Experimental results

As measured, Ce0.925Sr0.075O1.925 (Fm-3m, fluorite) is found to have a unit cell of a = 5.422 Å.
CeAu0.35Ga3.65 (I4/mmm, Al4Ba type) was studied experimentally, and its unit cell equals a = 4.364 Å, c = 10.282 Å.
As measured, Li is found to have a unit cell of a = 3.491 Å.
TmMo2Al4 (I4/mmm, YbMo2Al4 type) was studied experimentally, and its unit cell equals a = 6.719 Å, c = 5.309 Å.
As measured, CsI (traces of 0.01% Na, 0.05% Rb) is found to have a unit cell of a = 4.568 Å.
KZr2(AsO4)3 (R-3c, NaZr2(PO4)3 type) was studied experimentally, and its unit cell equals a = 9.028 Å, c = 24.399 Å.
CaMg(SiO3)2 (diopside) was studied experimentally, and its unit cell equals a = 9.748 Å, b = 8.924 Å, c = 5.251 Å.
As measured, PbAl3(AsO4)(SO4)(OH)6 (hidalgoite, rhombohedral) is found to have a unit cell of c = 16.99 Å.